[measured] ZrO2 (monoclinic): unit cell = a = 5.151 Å, b = 5.203 Å, c = 5.316 Å
[measured] Sc (P63/mmc, hcp, α, 298 K): unit cell = a = 3.309 Å, c = 5.268 Å
[measured] Si3N4 (β): unit cell = a = 7.607 Å, c = 2.911 Å
[measured] Na2Mg3Al2Si8O22(OH)2 (glaucophane, I2/m cell setting, 298 K): unit cell = c = 5.27 Å
[measured] HSb3O8 (monoclinic): unit cell = a = 9.456 Å, b = 8.691 Å, c = 9.909 Å
[measured] Ag2Te (Fm-3m, intermediate-temperature fcc, 723 K): unit cell = a = 6.643 Å
[measured] RuAl2 (TiSi2 type, 298 K): unit cell = a = 4.715 Å, b = 8.015 Å, c = 8.715 Å
[measured] Ni3Sn (LT): unit cell = a = 5.295 Å
[measured] Se (β, monoclinic, 298 K): unit cell = a = 12.85 Å, b = 8.07 Å, c = 9.31 Å
[measured] BaCuSm2O5: unit cell = a = 7.283 Å, b = 12.405 Å, c = 5.744 Å
[measured] LuCrB4 (298 K): unit cell = b = 11.374 Å
[measured] Sr3MgPtO6 (R-3c, powder, K4CdCl6 type): unit cell = a = 9.648 Å, c = 11.117 Å
[measured] Dy2SnS5 (orthorhombic, Sm2SnS5 type): unit cell = a = 11.14 Å, b = 7.75 Å, c = 3.86 Å
[measured] RbTaO3 (monoclinic): unit cell = a = 9.589 Å, b = 8.503 Å, c = 8.135 Å
[measured] Ti3B4 (orthorhombic): unit cell = a = 3.259 Å, b = 13.73 Å, c = 3.042 Å
[measured] MgH2 (γ): unit cell = a = 4.53 Å, b = 5.44 Å, c = 4.93 Å